## SiO2 (at 589.3 nm, quartz, 293 K)
Measured results
refractive index: 1.6

## ZnO (at 2000 nm, in the basal plane)
Measured results
refractive index: 1.9

## Fe2SiO4 (Pnma, at 589 nm, fayalite, greatest principal value)
Measured results
refractive index: 1.9

## Ca6Si6O17(OH)2 (P2/c, at 589 nm, xonotlite, greatest principal value)
Measured results
refractive index: 1.6

## Ca2Fe(PO4)2(H2O)4 (at 589 nm, anapaite, greatest principal value)
Measured results
refractive index: 1.6

## CaTiSiO5 (C2/c, at 656.3 nm, titanite, least principal value)
Measured results
refractive index: 1.9

## Ca2Mg5Si8O22(OH)2 (at 589 nm, tremolite, natural asbestos fibres, slightly impure, least principal value)
Measured results
refractive index: 1.6

## SiO2 (P43212, at 589 nm, cristobalite (low, tetragonal), in the basal plane)
Measured results
refractive index: 1.5

## Cd(OH)2 (at 589 nm, middle principal value)
Measured results
refractive index: 1.8

## GaAs (F-43m, at 800 nm, zinc-blende)
Measured results
refractive index: 3.7

## KFe(SO4)2(H2O)12 (at 656 nm, alum, 280 to 284 K)
Measured results
refractive index: 1.5

## NaK3FeCl6 (at 589 nm, middle principal value)
Measured results
refractive index: 1.6